Values from experiment

Task: give the experimental result for PbO (298 K).
Answer: formation enthalpy -217 kJ/mol

Q: What formation enthalpy has been measured for BeF2 (298 K)?
A: -1010 kJ/mol.

Q: What formation enthalpy has been measured for BaSe (re-evaluated early data, 298.15 K)?
A: -379 kJ/mol.

Q: What formation enthalpy has been measured for SnO2 (298 K)?
A: -581 kJ/mol.

Task: give the experimental result for OsS2 (Pa-3, cubic, 298 K).
Answer: formation enthalpy -148 kJ/mol

Task: give the experimental result for CaMg2 (298 K).
Answer: formation enthalpy -39 kJ/mol

Task: give the experimental result for EuF3.
Answer: formation enthalpy -1640 kJ/mol

Task: give the experimental result for CaSO4(H2O)0.5 (hemihydrate, 298 K).
Answer: formation enthalpy -1580 kJ/mol

Q: What formation enthalpy has been measured for Rb3AsO4 (298.15 K)?
A: -1670 kJ/mol.

Q: What formation enthalpy has been measured for CoCl2 (298 K)?
A: -325 kJ/mol.

Q: What formation enthalpy has been measured for As2O3 (P21/c, claudetite, 298 K)?
A: -656 kJ/mol.

Q: What formation enthalpy has been measured for Mn3Al2Si3O12 (spessartine, 298 K)?
A: -5690 kJ/mol.

Task: give the experimental result for PuF6 (298 K).
Answer: formation enthalpy -1750 kJ/mol

Task: give the experimental result for WO2.
Answer: formation enthalpy -550 kJ/mol

Q: What formation enthalpy has been measured for CoF3 (298 K)?
A: -811 kJ/mol.

Q: What formation enthalpy has been measured for CsOH (298.15 K)?
A: -416 kJ/mol.

Task: give the experimental result for SnS2 (298 K).
Answer: formation enthalpy -154 kJ/mol

Q: What formation enthalpy has been measured for RbClO3 (298.15 K)?
A: -392 kJ/mol.

Q: What formation enthalpy has been measured for ScRh (298 K)?
A: -189 kJ/mol.

Task: give the experimental result for CaTiSiO5 (sphene, 298 K).
Answer: formation enthalpy -2600 kJ/mol

Q: What formation enthalpy has been measured for SiC?
A: -80 kJ/mol.

Q: What formation enthalpy has been measured for AgNO3 (298.15 K)?
A: -124 kJ/mol.

Q: What formation enthalpy has been measured for TiS2 (A (low-temperature solid), 298 K)?
A: -407 kJ/mol.

Q: What formation enthalpy has been measured for KAlSiO4 (kalsilite, 298 K)?
A: -2110 kJ/mol.